Laboratory data

As measured, PbTe (613 K) is found to have a linear thermal expansion coefficient of 19.8 10⁻⁶/K.

CdS (P63mc, wurtzite, in the basal plane, 293 K) was studied experimentally, and its linear thermal expansion coefficient equals 4.3 10⁻⁶/K.

As measured, YVO4 (I41/amd, tetragonal, along c) is found to have a linear thermal expansion coefficient of 7.2 10⁻⁶/K.

SiO2 (quartz, along c, 273 to 473 K) was studied experimentally, and its linear thermal expansion coefficient equals 7 10⁻⁶/K.

As measured, C (Fd-3m, diamond, 1173 K) is found to have a linear thermal expansion coefficient of 4.8 10⁻⁶/K.

As measured, Ga (along b) is found to have a linear thermal expansion coefficient of 31.5 10⁻⁶/K.

As measured, Zr (α, hcp, along c, 298 K) is found to have a linear thermal expansion coefficient of 7.8 10⁻⁶/K.

SiC (average value) was studied experimentally, and its linear thermal expansion coefficient equals 3.7 10⁻⁶/K.

As measured, V (90 K) is found to have a linear thermal expansion coefficient of 5.11 10⁻⁶/K.

Al (99.99% Al, mean over range, 293 to 373 K) was studied experimentally, and its linear thermal expansion coefficient equals 23.86 10⁻⁶/K.

SiO2 (amorphous, 800 K) was studied experimentally, and its linear thermal expansion coefficient equals 0.54 10⁻⁶/K.

Pu (P21/m, α, 298 K) was studied experimentally, and its linear thermal expansion coefficient equals 49.6 10⁻⁶/K.

As measured, MgO (Fm-3m, NaCl structure, 298 K) is found to have a linear thermal expansion coefficient of 10.2 10⁻⁶/K.

Gd0.6Ca0.4Mn0.9Ni0.1O3 (ceramic, apparent average in air, oxygen-nonstoichiometric, 550 to 900 K) was studied experimentally, and its linear thermal expansion coefficient equals 10.8 10⁻⁶/K.

(Ti0.5Nb0.5)2AlC was studied experimentally, and its linear thermal expansion coefficient equals 8.9 10⁻⁶/K.

Ba3Bi2(BO3)4 (along c, 973 K) was studied experimentally, and its linear thermal expansion coefficient equals 7 10⁻⁶/K.

Pu2C3 (298 to 1273 K) was studied experimentally, and its linear thermal expansion coefficient equals 14.9 10⁻⁶/K.

As measured, LiTaO3 (linear term of quadratic fit about 25 C, along a, 298 K) is found to have a linear thermal expansion coefficient of 16.2 10⁻⁶/K.

As measured, LiNbO3 (along a) is found to have a linear thermal expansion coefficient of 14.1 10⁻⁶/K.

As measured, Sb (along c, 273 to 323 K) is found to have a linear thermal expansion coefficient of 16 10⁻⁶/K.

As measured, Al (800 K) is found to have a linear thermal expansion coefficient of 33.3 10⁻⁶/K.

LaCoO3 (average, approximate) was studied experimentally, and its linear thermal expansion coefficient equals 20 10⁻⁶/K.

Fe2SiO4 (1273 K) was studied experimentally, and its linear thermal expansion coefficient equals 14.5 10⁻⁶/K.

Cd (linear, one third of volume coefficient, 500 K) was studied experimentally, and its linear thermal expansion coefficient equals 38.4 10⁻⁶/K.